- Ca2B6O11(H2O)7 (P-1, meyerhofferite): density (measured) 2.12 g/cm³
- SiC (whiskers): density (measured) 3.18 g/cm³
- CaCO3 (R-3c, calcite, specific gravity relative to water): density (measured) 2.72 g/cm³
- PbN2S2(NH3) (monoclinic, calculated from X-ray cell): density (measured) 3.72 g/cm³